formula	refractive index (experimental)
As2O3 (at 589 nm, cubic, 298 K)	1.7537
Ca(UO2)2(PO4)2(H2O)10.5 (at 589 nm, autunite, natural mineral, water content 10-12 H2O, anomalously biaxial, greatest principal value)	1.577